## SrF2 (298 K)
Experimental results
formation enthalpy: -1220 kJ/mol

## K3Al5(PO4)8H6(H2O)18 (potassium taranakite, 298 K)
Experimental results
formation enthalpy: -18900 kJ/mol

## NaAlSi2O6 (C2/c, jadeite, 298 K)
Experimental results
formation enthalpy: -3030 kJ/mol

## VBr2 (298 K)
Experimental results
formation enthalpy: -365 kJ/mol